Laboratory data

Researchers measured WC (ceramic, hot-pressed) and found that its Young's modulus is 708.04 GPa.
When Zn is measured, the Young's modulus is 104.5 GPa.
When Mo2C (P63/mmc, polycrystal, hexagonal close-packed L'3) is measured, the Young's modulus is 533.48 GPa.
Researchers measured Si3N4 (ceramic, β, hot-pressed with Y2O3 additive, polished) and found that its Young's modulus is 355.53 GPa.
Researchers measured Si (5 um thick SOI layer, along [100]) and found that its Young's modulus is 120 GPa.
Researchers measured BAs (F-43m, zincblende) and found that its Young's modulus is 326 GPa.
Researchers measured Cu (fcc) and found that its Young's modulus is 110.24 GPa.
Researchers measured Ta (commercial purity, 298 K) and found that its Young's modulus is 185 GPa.
When Be (293 K) is measured, the Young's modulus is 292.8 GPa.
Researchers measured TiB2 (ceramic, hexagonal, hot pressed) and found that its Young's modulus is 551 GPa.
When SiC (polycrystal, CVD) is measured, the Young's modulus is 461 GPa.
When SiC (film, 3C, single-crystal film on Si) is measured, the Young's modulus is 433 GPa.
When VC (cubic) is measured, the Young's modulus is 430 GPa.
Researchers measured SiO2 (amorphous, fused quartz, 296 K) and found that its Young's modulus is 73 GPa.
When Cu (along [111], 298 K) is measured, the Young's modulus is 190 GPa.
When ZnS (CVD) is measured, the Young's modulus is 74 GPa.